Reported measurements

Measurements on BaCsFe4As4 (possibly 122 structure) yield a superconducting temperature of 26 K.

Measurements on V2Zr (Fd-3m, C15) yield a superconducting temperature of 8.8 K.

Measurements on TlBa1.2La0.8CuO5 (zero resistance) yield a superconducting temperature of 52 K.

By experiment, one obtains for Tl0.5Pb0.5Sr2CaCu2O7 (tetragonal, approximate) a superconducting temperature of 85 K.

Measurements on Tl2Ba2CuO5.99 (tetragonal Tl-2201, prepared under 100 atm He or Ar; oxygen content approximate, from weight gain) yield a superconducting temperature of 91.8 K.

Measurements on Ba0.6K0.4BiO3 (x approximately 0.4, highest Tc in the system) yield a superconducting temperature of 30 K.

Measurements on Bi2Sr2CaCu2O8 (maximum Tc, optimal doping) yield a superconducting temperature of 94 K.

Measurements on CeCu2Si2 (tetragonal) yield a superconducting temperature of 0.7 K.